Experimental results

| formula | unit cell, measured |
|---|---|
| K2AlC60 (fcc, nominal composition, KCl by-product present) | a = 14.249 Å |
| TmP5O14 (monoclinic II) | a = 12.822 Å, b = 12.709 Å, c = 12.358 Å |
| MnSeO3(H2O)2 | a = 10.89 Å, b = 6.55 Å, c = 6.65 Å |
| Tl3Rh(NO2)6 (cubic) | a = 10.91 Å |
| SiO2 (P41212, α-cristobalite, 473 K) | a = 4.973 Å, c = 6.926 Å |
| Ti2SC (P63/mmc) | a = 3.21 Å, c = 11.22 Å |
| SiO2 (P63/mmc, high tridymite, above 200 C) | a = 5.03 Å, c = 8.22 Å |
| ZrC | a = 4.698 Å |
| Pb3O4 (P-4b2, tetragonal) | a = 8.8 Å, c = 6.56 Å |
| Ag0.93Cu1.07S (form I (cubic), 469 K) | a = 5.961 Å |
| Li2Fe0.5Ta0.5O3 (Fm-3m, disordered NaCl type) | a = 4.192 Å |
| TaCo2 (P63/mmc, C36) | a = 4.73 Å, c = 15.42 Å |
| NbTe4 (P4/mcc, subcell of incommensurately modulated structure) | a = 6.499 Å, c = 6.837 Å |
| Ag0.895As0.105 (P63/mmc, epsilon, hcp Mg (A3) type, approximate composition, about 10.5 at.% As) | a = 2.897 Å, c = 4.731 Å |
| Cu0.77WO3 (triclinic tungsten bronze) | a = 5.85 Å, b = 6.65 Å, c = 4.88 Å |
| LuGaZn6O9 (P63/mmc, (1,6)-type) | a = 3.313 Å, c = 42.8 Å |
| K4Sn3Se8 (orthorhombic) | b = 8.191 Å |
| FeS (P63/mmc, NiAs type) | a = 3.45 Å, c = 5.77 Å |
| Ag2BaSiS4 (tetragonal) | a = 6.751 Å, c = 7.996 Å |
| Fe2TiO4 (Fd-3m, ulvospinel, spinel type) | a = 8.504 Å |
| LiCo0.5Mn0.5O2 (Fm-3m, disordered NaCl type) | a = 4.15 Å |
| Al | a = 4.033 Å |
| Pt2Si (tetragonal, deformed C1) | a = 5.554 Å, c = 5.923 Å |
| Zr2InC (P63/mmc, H phase (Cr2AlC type)) | c = 14.91 Å |